Laboratory data

As measured, Cu (373 K) is found to have a Seebeck coefficient of 2.2 μV/K.
Ta (200 K) was studied experimentally, and its Seebeck coefficient equals -1.5 μV/K.
As measured, Cd (300 K) is found to have a Seebeck coefficient of 2.6 μV/K.
As measured, V3Ge is found to have a Seebeck coefficient of 10 μV/K.
As measured, Nd0.1Co4Sb12 (9e+19 carriers per cm³, filled skutterudite, nominal filling, 3.2% void occupancy found) is found to have a Seebeck coefficient of -204 μV/K.
Cu (absolute thermopower, smoothed reference values, 273 K) was studied experimentally, and its Seebeck coefficient equals 1.7 μV/K.
Pb0.995Sn0.005Te0.997I0.003 (6.1e+19 carriers per cm³, cubic, n-type, 298 K) was studied experimentally, and its Seebeck coefficient equals -51 μV/K.
As measured, BaLa4Cu5O13.1 (ceramic, oxygen-deficient perovskite, approximate value, metallic, oxygen content approximate, 298 K) is found to have a Seebeck coefficient of 9 μV/K.
As measured, Pt (1000 K) is found to have a Seebeck coefficient of -18 μV/K.
As measured, Ti5Ge3 is found to have a Seebeck coefficient of -6.5 μV/K.
Al71Pd21Mn8 (quasicrystal, Co-doped, 298 K) was studied experimentally, and its Seebeck coefficient equals 80 μV/K.
Zr (orientation average, 80 K) was studied experimentally, and its Seebeck coefficient equals 3 μV/K.
TiC0.46 (approximate value) was studied experimentally, and its Seebeck coefficient equals 0.5 μV/K.
As measured, Sb (rhombohedral, along bisectional axis, in the basal plane, 100 K) is found to have a Seebeck coefficient of 15 μV/K.
Ni (Fm-3m, fcc, 273 K) was studied experimentally, and its Seebeck coefficient equals -19 μV/K.
Ti (1500 K) was studied experimentally, and its Seebeck coefficient equals -0.5 μV/K.